Values from experiment

| formula | transverse speed of sound [m/s], measured |
|---|---|
| O2 (polycrystal, α, 14 K) | 856 |
| TiO2 (P42/mnm, rutile, polarized [001]; from elastic constants, along [110]) | 5424 |
| SiO2 (amorphous, film, vitreous silica, thermally oxidized Si, phonons near 100 GHz and above) | 3700 |
| Zr(Mo0.5Fe0.5)2 (P63/mmc, polycrystal, C14 Laves, 0.8% porosity) | 2608 |